Values from experiment

ReO3 (cubic, 300 K) | measured | unit cell a = 3.74 Å
Se (A8, 293 K) | measured | unit cell a = 4.364 Å, c = 4.959 Å
Ag2O (cuprite type) | measured | unit cell a = 4.734 Å
UAl2 (Fd-3m, MgCu2 type) | measured | unit cell a = 7.766 Å
NaNd9(SiO4)6O2 (P63/m, powder, apatite) | measured | unit cell a = 9.535 Å, c = 7.027 Å
HgTm4S7 (tetragonal) | measured | unit cell a = 11.09 Å, c = 8.38 Å
Ti3Sn0.62Al0.38C2 (P63/mmc, polycrystal, 312 MAX phase) | measured | unit cell a = 3.105 Å, c = 18.604 Å
KPrP4O12 (α) | measured | unit cell a = 7.33 Å, b = 8.47 Å, c = 8.04 Å